Experimental results

Measurements on Mg (polycrystal, cast block, average over directions) yield a shear modulus of 16.77 GPa.
By experiment, one obtains for Cr (298 K) a shear modulus of 110 GPa.
Measurements on Si3N4 (ceramic) yield a shear modulus of 121.4 GPa.
By experiment, one obtains for Be (P63/mmc, hcp) a shear modulus of 160 GPa.
Measurements on Gd3Ga5O12 (Ia-3d, garnet, average from measured elastic constants) yield a shear modulus of 88 GPa.
By experiment, one obtains for Sn (body-centred tetragonal) a shear modulus of 19 GPa.
By experiment, one obtains for TiO2 (rutile, 298 K) a shear modulus of 113.6 GPa.
By experiment, one obtains for C (Fd-3m, diamond) a shear modulus of 565 GPa.
Measurements on Mg1.82Fe0.18SiO4 (Imma, wadsleyite) yield a shear modulus of 105.66 GPa.
Measurements on InAs (F-43m, zincblende, isotropic polycrystal average) yield a shear modulus of 31.4 GPa.
Measurements on Fe0.685Ni0.315 (paramagnetic-state modulus) yield a shear modulus of 78 GPa.
By experiment, one obtains for KF (Fm-3m, rocksalt) a shear modulus of 17 GPa.